Measured properties

By experiment, one obtains for Ag (for Sn, 865 to 1210 K) an activation energy of diffusion of 39 kcal/mol.

By experiment, one obtains for Al (interdiffusion, 0.5 at.% Ag, for Ag, 773 to 868 K) an activation energy of diffusion of 29 kcal/mol.

Measurements on Nb (Im-3m, bcc, low-temperature term of two-exponential fit, for Nb) yield an activation energy of diffusion of 83 kcal/mol.

By experiment, one obtains for Fe (Fm-3m, γ (fcc), dilute, for P, 1223 to 1573 K) an activation energy of diffusion of 46 kcal/mol.

Measurements on Au (for Ag, 972 to 1280 K) yield an activation energy of diffusion of 40 kcal/mol.

By experiment, one obtains for Ti (polycrystal, β, first of two Arrhenius terms, for Nb, 1273 to 1873 K) an activation energy of diffusion of 39 kcal/mol.

Measurements on NaAl11O17 (P63/mmc, beta alumina, for Na, 298 to 673 K) yield an activation energy of diffusion of 3.8 kcal/mol.

By experiment, one obtains for Cu0.795Zn0.205 (polycrystal, for Zn, 1021 to 1213 K) an activation energy of diffusion of 42 kcal/mol.